{"formula": "C0.88H0.12 (amorphous, film, a-C:H, r.f. plasma from benzene, 300 V bias, sp3/sp2 0.4)", "source": "experimental", "density [g/cm³]": 1.85}
{"formula": "S (crystalline, 293 K)", "source": "experimental", "density [g/cm³]": 2}
{"formula": "WV2O6 (P42/mnm, powder, trirutile)", "source": "experimental", "density [g/cm³]": 6.64}
{"formula": "Fe2Mg5Si8O22(OH)2 (C2/m, cummingtonite)", "source": "experimental", "density [g/cm³]": 3.1}
{"formula": "TlF (Pma2, orthorhombic)", "source": "experimental", "density [g/cm³]": 8.36}
{"formula": "LiAlSi2O6 (spodumene, specific gravity, natural gem mineral)", "source": "experimental", "density [g/cm³]": 3.18}
{"formula": "Ag3AsS3 (R3c, proustite, specific gravity of mineral)", "source": "experimental", "density [g/cm³]": 5.55}
{"formula": "Nd2O3 (P-3m1)", "source": "experimental", "density [g/cm³]": 7.24}
{"formula": "I (298 K)", "source": "experimental", "density [g/cm³]": 4.953}
{"formula": "HoB12", "source": "experimental", "density [g/cm³]": 4.655}
{"formula": "K2S2O8 (293 K)", "source": "experimental", "density [g/cm³]": 2.477}
{"formula": "ZrO2 (P21/c, baddeleyite, calculated from X-ray cell)", "source": "experimental", "density [g/cm³]": 5.836}
{"formula": "Ac (Fm-3m, fcc, 298 K)", "source": "experimental", "density [g/cm³]": 10.1}
{"formula": "Nb2C (P63/mmc, L'3 type, X-ray density)", "source": "experimental", "density [g/cm³]": 7.791}
{"formula": "ZnSiAs2 (I-42d, chalcopyrite, 298 K)", "source": "experimental", "density [g/cm³]": 4.72}
{"formula": "SiO2 (film, plasma deposited)", "source": "experimental", "density [g/cm³]": 2.3}